[experimental] Ir (1445 K): linear thermal expansion coefficient = 9.2 10⁻⁶/K
[experimental] Al2SiO5 (kyanite, mean from 25 C to 600 or 800 C (source inconsistent), along a): linear thermal expansion coefficient = 7.7 10⁻⁶/K
[experimental] MnCo2O4 (spinel, 298 to 1073 K): linear thermal expansion coefficient = 9.7 10⁻⁶/K
[experimental] Pu (γ, 473 to 583 K): linear thermal expansion coefficient = 34 10⁻⁶/K
[experimental] Mg: linear thermal expansion coefficient = 27.1 10⁻⁶/K
[experimental] HfN: linear thermal expansion coefficient = 7 10⁻⁶/K
[experimental] Al (99.8% purity): linear thermal expansion coefficient = 23.5 10⁻⁶/K
[experimental] ZrV2O7 (ceramic, 140 to 170 K): linear thermal expansion coefficient = 6.32 10⁻⁶/K
[experimental] Al2SiO4F2 (topaz, along acute bisectrix, 313 K): linear thermal expansion coefficient = 5.92 10⁻⁶/K
[experimental] Cr2O3 (R-3c, corundum, above Néel temperature, along a): linear thermal expansion coefficient = 7.1 10⁻⁶/K
[experimental] Ni (commercially pure nickel 200, hardened): linear thermal expansion coefficient = 13.3 10⁻⁶/K
[experimental] U (polycrystal, 800 K): linear thermal expansion coefficient = 24.3 10⁻⁶/K